Values from experiment

Task: give the experimental result for FeCrP (andreyivanovite).
Answer: unit cell a = 5.833 Å, b = 3.569 Å, c = 6.658 Å

Task: give the experimental result for CaI2 (P-3m1, CdI2 type).
Answer: unit cell c = 6.96 Å